compound & method & Vickers hardness [kgf/mm²] \\
\hline
NaBrO3 & experiment & 195 \\
Ni3S2 (20 g load) & experiment & 226 \\